Values from experiment

V0.995Zr0.005 (polycrystal, for V, 1428 to 2078 K) | measured | diffusion prefactor D0 0.64 cm²/s
Fe0.785V0.215 (polycrystal, 20.0 wt% V, for V, 1233 to 1466 K) | measured | diffusion prefactor D0 10 cm²/s
Al (for He) | measured | diffusion prefactor D0 3 cm²/s
Al0.9852Zn0.0148 (polycrystal, for Zn, 673 to 837 K) | measured | diffusion prefactor D0 0.21 cm²/s